Experimental results

Ga (bulk heat of sublimation) | experimental | cohesive energy 272 kJ/mol
V (enthalpy of atomization at 298.15 K, 298.15 K) | experimental | cohesive energy 514 kJ/mol
Tc (enthalpy of atomization at 298 K, 298 K) | experimental | cohesive energy 677 kJ/mol
Mo (Im-3m, bcc, standard enthalpy of atomisation) | experimental | cohesive energy 659 kJ/mol
Au (enthalpy of atomization at 25 C, 298 K) | experimental | cohesive energy 368 kJ/mol
Fe (enthalpy of atomization) | experimental | cohesive energy 406 kJ/mol
Li (standard atomisation enthalpy at 298 K, 298 K) | experimental | cohesive energy 161 kJ/mol
Zr (standard atomization enthalpy) | experimental | cohesive energy 611 kJ/mol
Ho (heat of sublimation at 25 C, 298 K) | experimental | cohesive energy 301 kJ/mol
Mo (heat of sublimation) | experimental | cohesive energy 658 kJ/mol
Gd (P63/mmc, hcp, enthalpy of sublimation) | experimental | cohesive energy 398 kJ/mol
Na (enthalpy of sublimation, not 0 K energy) | experimental | cohesive energy 107 kJ/mol